According to lab measurements, AlTl(SO4)2(H2O)12 has a melting point of 90 °C. According to lab measurements, CrCl2 (Pnnm, orthorhombic) has a melting point of 815 °C.